Values from experiment

Task: give the experimental result for TiO2 (P42/mnm, polycrystal, rutile, 298 K).
Answer: shear modulus 111.5 GPa

Q: What shear modulus has been measured for Co (ε, hexagonal)?
A: 76 GPa.

Q: What shear modulus has been measured for Dy (P63/mmc, hcp)?
A: 25.5 GPa.

Task: give the experimental result for Ca5(PO4)3(OH) (powder, hydroxyapatite).
Answer: shear modulus 44.9 GPa

Q: What shear modulus has been measured for Ho?
A: 26.3 GPa.

Task: give the experimental result for Th (averaged experimental value referred to 0 K, 0 K).
Answer: shear modulus 29.03 GPa

Task: give the experimental result for SiO2 (amorphous, vitreous silica, 298 K).
Answer: shear modulus 31 GPa

Q: What shear modulus has been measured for Al2O3?
A: 163.4 GPa.

Q: What shear modulus has been measured for ScH1.99 (298 K)?
A: 62 GPa.

Q: What shear modulus has been measured for Pd (fcc)?
A: 43.6 GPa.

Q: What shear modulus has been measured for Na0.396K0.005Mg0.537Ca0.550Fe0.072Cr0.022Ti0.007Mn0.001Al0.433Si1.971O6 (C2/c, omphacite, Voigt-Reuss-Hill average, hydrous ~710 ppm water, 298 K)?
A: 75 GPa.

Q: What shear modulus has been measured for FeS2 (Pa-3, pyrite, 298 K)?
A: 125.7 GPa.

Task: give the experimental result for Cu0.706Zn0.294 (70-30 brass by weight).
Answer: shear modulus 41 GPa

Task: give the experimental result for Sn (polycrystal, tetragonal).
Answer: shear modulus 17.9 GPa

Q: What shear modulus has been measured for AlN?
A: 131 GPa.

Task: give the experimental result for TiBe12.
Answer: shear modulus 128 GPa

Q: What shear modulus has been measured for H2O (polycrystal, ice, columnar S2 ice, perpendicular to long direction of grains, 268 K)?
A: 3.8 GPa.

Q: What shear modulus has been measured for BaF2 (Fm-3m, fluorite, Hill average, 298 K)?
A: 25.5 GPa.

Q: What shear modulus has been measured for TiB2 (ceramic)?
A: 249 GPa.

Q: What shear modulus has been measured for Cu0.683Ni0.317 (polycrystal, 298 K)?
A: 53.8 GPa.

Task: give the experimental result for CaCO3 (R-3c, calcite, isotropic average).
Answer: shear modulus 29 GPa

Q: What shear modulus has been measured for Fe2O3 (R-3c, polycrystal, α-Al2O3 type (trigonal), 298 K)?
A: 91.04 GPa.

Q: What shear modulus has been measured for Cu (Fm-3m, fcc, Hill average from measured single-crystal constants, 298 K)?
A: 47.1 GPa.

Task: give the experimental result for Ag.
Answer: shear modulus 30.3 GPa

Task: give the experimental result for AgCl0.566Br0.434 (Fm-3m, rock salt, Hill average of single-crystal constants, 298 K).
Answer: shear modulus 8.26 GPa

Q: What shear modulus has been measured for Tb (polycrystal, 298 K)?
A: 23 GPa.

Q: What shear modulus has been measured for LiF (Fm-3m)?
A: 45 GPa.

Q: What shear modulus has been measured for Zr (low reliability)?
A: 36.1 GPa.

Q: What shear modulus has been measured for KCl (Fm-3m, sylvite, torsion about the axis, along [100])?
A: 6.42 GPa.

Q: What shear modulus has been measured for Fe (polycrystal, electrolytic iron, annealed, 298 K)?
A: 80.41 GPa.

Task: give the experimental result for Mg64Ni21Nd15 (amorphous).
Answer: shear modulus 17.9 GPa

Task: give the experimental result for SiO2 (amorphous, 293 K).
Answer: shear modulus 29.6 GPa